Values from experiment

YBa2Cu2.85Sn0.15O6.9 was studied experimentally, and its superconducting temperature equals 90 K.

Tl2Ba2CaCu2O8 (film, Tl-2212, 100 nm thick, dc sputtered, on (001) LaAlO3) was studied experimentally, and its superconducting temperature equals 105 K.

As measured, YBa2Cu3O7 (Pmmm, 123-O, highest reported) is found to have a superconducting temperature of 90 K.

As measured, Cu25Sn75 (amorphous, metallic glass) is found to have a superconducting temperature of 6 K.

As measured, Be (approximate value) is found to have a superconducting temperature of 0.023 K.

Tl2Ba2CaCu2O8 (tetragonal, approximate value) was studied experimentally, and its superconducting temperature equals 105 K.

Co0.5Rh0.5Si2 was studied experimentally, and its superconducting temperature equals 2.5 K.

La80Ga20 (amorphous) was studied experimentally, and its superconducting temperature equals 3.84 K.